In the laboratory, NaYb(WO4)2 (I41/a, scheelite) shows a unit cell of a = 5.177 Å. According to lab measurements, Cr2AlC (P63/mmc, Cr2AlC type) has a unit cell of a = 2.862 Å, c = 12.832 Å. According to lab measurements, MgBr2(H2O)6 (monoclinic) has a unit cell of a = 10.286 Å, b = 7.331 Å, c = 6.211 Å. In the laboratory, CuTeI (tetragonal) shows a unit cell of a = 17.17 Å, c = 4.876 Å. In the laboratory, Co(OH)1.5(NO3)0.5 (C6 type (CdI2)) shows a unit cell of a = 3.17 Å, c = 6.95 Å. In the laboratory, Ba2MnF6 (P-3m1, powder, trigonal high-pressure modification, K2GeF6 type, quenched from 40 kbar and 800 C) shows a unit cell of a = 6.076 Å, c = 4.356 Å. In the laboratory, CeRhSi3 (I4mm, BaNiSn3 type) shows a unit cell of c = 9.785 Å. In the laboratory, ErBO3 (hexagonal) shows a unit cell of a = 3.767 Å, c = 8.807 Å.